composition	heat of fusion (experimental) [kJ/mol]
Zr	20.1
Re	33.4
YCl3	31.38
K2CO3	27.9
Pt	21.6
In	3.283
LaBr3	54.4
Au0.111Zn0.889 (ε)	7.45
N2 (solid, isotope 15N)	0.7205
PbBr2	18.53
Na2MoO4 (I)	15.1
GaSb	58.2
NbBr5	35.6
Nb2O5 (monoclinic)	102.88
Cu (Fm-3m, fcc)	13
Al2O3 (approximate)	109
CaBr2 (Pnnm)	29.08
I2	14.73
GaP (F-43m, zincblende)	115.7
Se	6.23
W	46.65
CdF2	22.59
B	50.4
Al2O3 (α)	111.4